Measured properties

By experiment, one obtains for PbTe (altaite, polished mineral) a reflectance of 65 %.
By experiment, one obtains for AgCN (at 52000 nm, residual-ray band) a reflectance of 4 %.